Laboratory data

## Fe80.8Ga14.5Ge4.7 (slow cooled from 1000 C)
Experimental results
saturation magnetisation: 1.5 T

## Sm9Fe71B20 (amorphous, film, assuming g = 2 and zero anisotropy field, 298 K)
Experimental results
saturation magnetisation: 1.4 T

## Pr2Fe14B (spontaneous magnetic polarisation Js, 298 K)
Experimental results
saturation magnetisation: 1.6 T

## Ni0.96Co0.04
Experimental results
saturation magnetisation: 0.7 T

## Ni (cubic, 298 K)
Experimental results
saturation magnetisation: 0.61 T

## CoFe2O4 (Fd-3m, inverse spinel, 0 K)
Experimental results
saturation magnetisation: 0.6 T

## CuFe2O4 (film, spinel, as-sputtered in 100% Ar, 12 mTorr, at 10 kOe, along in film plane, 300 K)
Experimental results
saturation magnetisation: 0.33 T

## (NiO)0.249(ZnO)0.249(Fe2O3)0.502 (ceramic, spinel, 3.2% porosity, not corrected, fired at 1450 C, 298 K)
Experimental results
saturation magnetisation: 0.48 T

## Ni0.7795Fe0.1489Cu0.0468Mo0.0248
Experimental results
saturation magnetisation: 0.8 T

## Fe
Experimental results
saturation magnetisation: 2.1 T

## Ni (approximate rounded value, 290 K)
Experimental results
saturation magnetisation: 0.63 T

## YFeO3 (orthorhombic perovskite, canted magnetic structure, 293 K)
Experimental results
saturation magnetisation: 0.011 T

## La0.7Sr0.3MnO3 (rhombohedral perovskite, low-temperature value)
Experimental results
saturation magnetisation: 0.7 T

## Fe (bcc, 298 K)
Experimental results
saturation magnetisation: 2.1 T

## Co3Pt (hexagonal)
Experimental results
saturation magnetisation: 1.4 T

## Ni (saturation at 0 K)
Experimental results
saturation magnetisation: 0.64 T

## Fe (extrapolated to zero impurity content from carbonyl iron)
Experimental results
saturation magnetisation: 2.2 T

## Fe (Im-3m, bcc, 300 K)
Experimental results
saturation magnetisation: 2.2 T

## CuFe2O4
Experimental results
saturation magnetisation: 0.18 T

## NiFe2O4 (0 K)
Experimental results
saturation magnetisation: 0.41 T

## Co (hexagonal, 298 K)
Experimental results
saturation magnetisation: 1.8 T

## FePd
Experimental results
saturation magnetisation: 1.4 T

## NiAlFeO4 (spinel)
Experimental results
saturation magnetisation: 0.09 T

## MnFe2O4 (Fd-3m, spinel, 293 K)
Experimental results
saturation magnetisation: 0.5 T